- Zn (vacuum-distilled, compressed, 293 K): density (experimental) 7.13 g/cm³
- Si (Fd-3m, diamond, approximate): density (experimental) 2.3 g/cm³
- Cs0.7Na0.3AlSi2O6(H2O)0.3 (Ia-3d, pollucite): density (experimental) 2.936 g/cm³
- SiO2 (high tridymite, orthorhombic, 473 K): density (experimental) 2.2 g/cm³
- TeO3 (β): density (experimental) 6.21 g/cm³
- Mn2P2O7 (monoclinic, 298 K): density (experimental) 3.707 g/cm³
- FeO (Fm-3m, wustite, from cell volume): density (experimental) 5.956 g/cm³
- K3NaFeCl6 (rinneite): density (experimental) 2.35 g/cm³
- Mg2C3 (hexagonal): density (experimental) 2.2 g/cm³
- KMgCl3(H2O)6 (carnallite, specific gravity of mineral): density (experimental) 1.6 g/cm³
- CaTh(PO4)2 (P21/c, brabantite, monazite type, calculated from cell): density (experimental) 5.27 g/cm³
- C (diamond, specific gravity): density (experimental) 3.5 g/cm³